[experimental] Cu2SiTe3 (for Te): quadrupole splitting = 4.1 mm/s
[experimental] ZnCr0.8Fe1.2O4 (Fd-3m, spinel, for Fe, 298 K): quadrupole splitting = 0.38 mm/s
[experimental] Fe2(PO4)O (Pnma, α, Fe(III) site, for Fe, 295 K): quadrupole splitting = 0.98 mm/s
[experimental] Y(SrBa)Cu2.49Fe0.01(BO3)0.50O5.50 (P4/mmm, polycrystal, species D, tetrahedral Cu(1) site, for Fe, 298 K): quadrupole splitting = 1.7 mm/s
[experimental] CsAuF4 (liquid helium temperature, for Au): quadrupole splitting = 0.75 mm/s
[experimental] Ba2FeSe3 (for Fe, 300 K): quadrupole splitting = 2.6 mm/s
[experimental] Fe0.91C0.09 (martensite, Fe without nn or nnn C, for Fe, 77 K): quadrupole splitting = 0.06 mm/s
[experimental] NiFeF5(H2O)7 (powder, Fe3+ first of two fitted sites, for Fe, 300 K): quadrupole splitting = 0.34 mm/s
[experimental] Sr0.7Nd0.3Fe10.7Co0.3O19 (P63/mmc, powder, magnetoplumbite, 2a site, nominal Fe-deficient composition, for Fe, 298 K): quadrupole splitting = 0.05 mm/s
[experimental] KFeF3 (for Fe, 37 K): quadrupole splitting = 1.2 mm/s
[experimental] TeCl4 (for Te, 80 K): quadrupole splitting = 5.4 mm/s
[experimental] FeAsS (arsenopyrite, for Fe, 80 K): quadrupole splitting = 1.1 mm/s
[experimental] FePO4(H2O)2 (strengite, Fe3+, first sample, doublet of 68% area, for Fe): quadrupole splitting = 0.35 mm/s
[experimental] MgO (periclase, Fe3+ dopant in MgO, for Fe): quadrupole splitting = 0.74 mm/s
[experimental] SnO (for Sn, 77 K): quadrupole splitting = 1.4 mm/s
[experimental] Te78.4Ga19.6Sn2.0 (amorphous, mean of fitted distribution, octahedral Sn site, rapidly quenched, for Sn, 77 K): quadrupole splitting = 0.58 mm/s
[experimental] Fe5Ge3 (P63/mmc, B8_2, 2c site, e2qQ/2, printed negative, for Fe, 298 K): quadrupole splitting = 0.54 mm/s
[experimental] Ag3Fe(CN)6 (for Fe, 298 K): quadrupole splitting = 0.77 mm/s
[experimental] CuFe2S3 (cubanite, for Fe, 300 K): quadrupole splitting = 0.88 mm/s
[experimental] SrFe0.4Mn0.6O2.76 (perovskite, five-coordinate pyramidal Fe3+, paramagnetic doublet, N2-heated sample, for Fe): quadrupole splitting = 1.6 mm/s
[experimental] RuEu1.5Ce0.5Sr2Cu2O10 (I4/mmm, powder, Ru-1222, tetragonal, oxygen-deficient, O10-delta, for Eu): quadrupole splitting = 1.8 mm/s
[experimental] KAuBr4(H2O)2 (for Au, 4.2 K): quadrupole splitting = 1.3 mm/s
[experimental] GeFe2O4 (Fd-3m, normal spinel, Fe2+ on B sites, for Fe): quadrupole splitting = 2.8 mm/s
[experimental] FeSi2 (α (tetragonal), average of fitted distribution, Fe-deficient phase, for Fe, 298 K): quadrupole splitting = 0.53 mm/s
[experimental] FeAsS (arsenopyrite, main Fe site with 3S3As ligands, natural sample, for Fe): quadrupole splitting = 1.1 mm/s
[experimental] TbMn6Sn5.46In0.54 (Sn-2c site, moments along c, for Sn, 12 K): quadrupole splitting = 1.1 mm/s
[experimental] Na2Mg3Fe2Si8O22(OH)2 (magnesioriebeckite, Fe3+ at M2 site, natural sample, unheated, for Fe, 298 K): quadrupole splitting = 0.45 mm/s
[experimental] Ru(NO)(NH3)5Cl3 (for Ru): quadrupole splitting = 0.41 mm/s
[experimental] Sn3(OH)4(NO3)2 (for Sn): quadrupole splitting = 1.9 mm/s
[experimental] FeSi2 (Cmce, beta, first doublet, for Fe, 850 K): quadrupole splitting = 0.38 mm/s
[experimental] KFe3AlSi3O10(OH)2 (annite, octahedral Fe2+, for Fe, 298 K): quadrupole splitting = 2.4 mm/s
[experimental] GdFe3 (R-3m, PuNi3 type, h3 site, for Fe, 4.2 K): quadrupole splitting = 0.27 mm/s